Reported measurements

compound	melting point (experimental) [°C]
MnTe (congruent)	1165
Ag2MnSnS4 (orthorhombic, incongruent)	790